## SiO2 (quartz)
Measured results
thermal conductivity: 9 W/(m K)

## Al2O3 (ceramic, typical pure alumina cutting tool, 298 K)
Measured results
thermal conductivity: 17 W/(m K)

## Al (approximate typical value)
Measured results
thermal conductivity: 240 W/(m K)

## Mg (573 K)
Measured results
thermal conductivity: 158 W/(m K)

## Al2O3 (ceramic, density 3.60 g/cm3)
Measured results
thermal conductivity: 17 W/(m K)

## CoAs2.94Sb0.06 (Im-3, skutterudite, lattice part)
Measured results
thermal conductivity: 5.7 W/(m K)

## SiO2 (hexagonal, along c, 298 K)
Measured results
thermal conductivity: 13 W/(m K)

## GdAlO3 (ceramic, includes radiative heat transfer, 1373 K)
Measured results
thermal conductivity: 3.7 W/(m K)

## Tl (77 K)
Measured results
thermal conductivity: 58 W/(m K)

## Ti (commercially pure, grade 2)
Measured results
thermal conductivity: 17 W/(m K)

## Pt (298 K)
Measured results
thermal conductivity: 73 W/(m K)

## PbSe (polycrystal, total, n-type, 1% Sb doped, 300 K)
Measured results
thermal conductivity: 4.5 W/(m K)